Measured properties

Task: give the experimental result for Cu0.798Sn0.202 (polycrystal, for Cu, 897 to 1003 K).
Answer: activation energy of diffusion 82 kJ/mol

Q: What activation energy of diffusion has been measured for Zr (α, for S, 870 to 1080 K)?
A: 185 kJ/mol.

Task: give the experimental result for Pt (Fm-3m, fcc, self-diffusion, for Pt).
Answer: activation energy of diffusion 257 kJ/mol

Q: What activation energy of diffusion has been measured for Y (α, for Fe, 1290 to 1620 K)?
A: 92.1 kJ/mol.